formula, source, monoclinic angle β [°]
"Ca0.91Ce0.17U0.26Hf0.66Ti2.01O7 (zirconolite, average EDS composition, 298 K)", experimental, 100
Hg2OCl (terlinguaite), experimental, 143.81
Na5Al3(AsO3(OH))4(AsO2(OH)2)2(SO4)2(H2O)4 (juansilvaite), experimental, 90.389
NH4Tb(SO4)2(H2O)4, experimental, 96.72